| composition | Frenkel pair formation energy [kJ/mol], measured |
|---|---|
| SrF2 (for F) | 220 |